Reported measurements

## AlPO4(H2O)2 (orthorhombic)
Lab-measured results
density: 2.54 g/cm³

## BiSI (Pnma, paraelectric phase I)
Lab-measured results
density: 6.6 g/cm³

## Hf (hcp, 298 K)
Lab-measured results
density: 13.3 g/cm³

## PbFe6(SO4)4(OH)12 (plumbojarosite, printed as specific gravity)
Lab-measured results
density: 3.6 g/cm³

## Ba4Zn2Fe36O60 (R-3m, M2Y)
Lab-measured results
density: 5.31 g/cm³

## (NH4)2S2O3 (298 K)
Lab-measured results
density: 1.678 g/cm³

## FeCr2O4 (Fd-3m, spinel, calculated from cell)
Lab-measured results
density: 5.055 g/cm³

## FeBr2 (hexagonal crystals, 298 K)
Lab-measured results
density: 4.636 g/cm³

## UAl4 (293 K)
Lab-measured results
density: 6 g/cm³

## Fe (commercial purity, typical value, 298 K)
Lab-measured results
density: 7.86 g/cm³

## FeO(OH) (Pnma, goethite, from specific gravity)
Lab-measured results
density: 4.3 g/cm³

## BaTiO3 (tetragonal, calculated from crystal structure)
Lab-measured results
density: 6.02 g/cm³

## FeCl2 (298 K)
Lab-measured results
density: 3.162 g/cm³

## CdSe (300 K)
Lab-measured results
density: 5.75 g/cm³

## K2ReH9
Lab-measured results
density: 3.07 g/cm³

## WO3
Lab-measured results
density: 7.3 g/cm³

## Sb5O7I
Lab-measured results
density: 5.55 g/cm³

## NaI (Tl-activated, 300 K)
Lab-measured results
density: 3.67 g/cm³

## BN (rhombohedral)
Lab-measured results
density: 2.25 g/cm³

## Fe0.884S (pyrrhotite, natural crystal, initial density of shock sample)
Lab-measured results
density: 4.61 g/cm³

## BaFe12O19 (P63/mmc, M-type (magnetoplumbite))
Lab-measured results
density: 5.27 g/cm³

## Ca(NO3)2(H2O)4
Lab-measured results
density: 1.89 g/cm³

## Mn29.26Pd47.74P23 (amorphous)
Lab-measured results
density: 8.41 g/cm³

## Al6Si2O13 (mullite, 298 K)
Lab-measured results
density: 3.156 g/cm³

## MnO2 (P42/mnm, pyrolusite)
Lab-measured results
density: 4.9 g/cm³

## Sb (293 K)
Lab-measured results
density: 6.6 g/cm³

## LuBe13
Lab-measured results
density: 3.681 g/cm³

## CrB2 (P6/mmm, AlB2 type)
Lab-measured results
density: 5.16 g/cm³

## Cu1.84S (digenite)
Lab-measured results
density: 5.706 g/cm³

## TlI (288 to 298 K)
Lab-measured results
density: 7.09 g/cm³

## Li2Ni2Mo3O12 (Pnma)
Lab-measured results
density: 4.36 g/cm³

## CuZn(CO3)(OH)2 (P21/c, rosasite, calculated from X-ray cell)
Lab-measured results
density: 4.15 g/cm³